Experiments find that PrAu1.25Ga2.75 (I4/mmm, BaAl4 type) has a unit cell of a = 4.309 Å, c = 10.739 Å.

Experiment gives PbK2(PO3)4 (long-chain polyphosphate) a unit cell of a = 15.51 Å, b = 15.55 Å, c = 9.249 Å.

Experiment gives Ba2SiS4 (orthorhombic) a unit cell of c = 12.011 Å.

Experiments find that Fe3O4 (low-temperature orthorhombic, orthorhombic subcell; true cell is larger, 78 K) has a unit cell of c = 8.388 Å.

Experiments find that Li2ZnSiO4 (monoclinic P21/n) has a unit cell of a = 6.262 Å, b = 10.602 Å, c = 5.021 Å.

Experiments find that PtSn (P63/mmc, NiAs type) has a unit cell of a = 4.103 Å, c = 5.428 Å.

Experiment gives Cu3.75Hg1.75Sn2S8 (velikite, tetragonal) a unit cell of a = 5.542 Å, c = 10.908 Å.

Experiment gives Ca3(SiO3(OH))2(H2O)2 (afwillite) a unit cell of a = 16.27 Å, b = 5.63 Å, c = 13.23 Å.

Experiments find that UOs2Si2 (I4/mmm, ThCr2Si2 type) has a unit cell of a = 4.121 Å, c = 9.681 Å.

Experiment gives Pb2P2S6 (monoclinic) a unit cell of b = 7.464 Å.

Experiment gives K2Ca2Mg(SO4)4(H2O)2 (polyhalite) a unit cell of a = 6.96 Å, b = 6.97 Å.

Experiment gives CsCdErTe3 (orthorhombic) a unit cell of a = 4.463 Å, b = 16.812 Å, c = 11.706 Å.

Experiments find that Tl2SrFe(NO2)6 (J2_1 or related) has a unit cell of a = 10.42 Å.

Experiments find that BaFe0.5Mo0.5O2.75 (perovskite, pseudocubic subcell, cube root of volume per formula unit) has a unit cell of a = 4.04 Å.

Experiment gives Si a unit cell of a = 5.4 Å.

Experiment gives CsPaF6 (orthorhombic) a unit cell of a = 6.14 Å, b = 12.56 Å, c = 8.06 Å.